Experimental results

## Fe0.937Si0.063
Measured results
density: 7.67 g/cm³

## BiOCl (bismoclite)
Measured results
density: 7.5 g/cm³

## Ca2(IO3)2CrO4 (P21/c, dietzeite)
Measured results
density: 3.61 g/cm³

## CdGa2Te4 (I-4, thiogallate type, directly measured density)
Measured results
density: 5.63 g/cm³

## InN (P63mc, wurtzite, 300 K)
Measured results
density: 6.88 g/cm³

## ZrB12
Measured results
density: 3.609 g/cm³

## AgFe3(SO4)2(OH)6 (R3m, argentojarosite, calculated from cell)
Measured results
density: 3.81 g/cm³

## GaPO4 (tetragonal)
Measured results
density: 3.27 g/cm³

## Fe(ReO4)2(H2O)4
Measured results
density: 3.64 g/cm³

## Fe7C3 (powder, ferromagnetic, 300 K)
Measured results
density: 7.62 g/cm³

## NaF
Measured results
density: 2.76 g/cm³

## Fe2O3 (γ, maghemite)
Measured results
density: 4.87 g/cm³

## CoCl2 (R32)
Measured results
density: 3.367 g/cm³

## Na2B4O5(OH)4(H2O)8 (borax)
Measured results
density: 1.7 g/cm³

## Ni0.9505Mn0.0495 (polycrystal, 293 K)
Measured results
density: 8.81 g/cm³

## KBH4 (Fm-3m, face-centred cubic)
Measured results
density: 1.17 g/cm³

## Mn2SiO4 (Pnma, tephroite (olivine))
Measured results
density: 4.25 g/cm³

## UB2 (hexagonal)
Measured results
density: 12.8 g/cm³

## In2.8Pb4Bi3.2Se13 (orthorhombic, calculated from lattice parameters)
Measured results
density: 7.569 g/cm³

## BaNaPO4 (Eu-doped)
Measured results
density: 4.27 g/cm³

## CePO4 (298 K)
Measured results
density: 5.22 g/cm³

## VC (specific gravity)
Measured results
density: 5.77 g/cm³

## CaAl2Si4O12(H2O)3.5 (leonhardite, partially dehydrated natural laumontite)
Measured results
density: 2.27 g/cm³

## (Mg0.93Fe0.07)2SiO4 (olivine)
Measured results
density: 3.31 g/cm³

## La2(CO3)3(H2O)8 (298 K)
Measured results
density: 2.6 g/cm³

## W2B5 (P63/mmc)
Measured results
density: 12.783 g/cm³

## PuSi2 (α, tetragonal, theoretical density)
Measured results
density: 9.12 g/cm³

## KCr(SO4)2(H2O)12 (298 K)
Measured results
density: 1.813 g/cm³

## CaB2U2O10 (C2, monoclinic)
Measured results
density: 5.26 g/cm³

## Cu4Zn8(TeO3)3(OH)18 (P6322, quetzalcoatlite, measured specific gravity)
Measured results
density: 6.05 g/cm³

## UB12 (face-centered cubic, X-ray density)
Measured results
density: 5.82 g/cm³

## Cu2SiS3 (tetragonal, X-ray density from lattice parameters)
Measured results
density: 3.89 g/cm³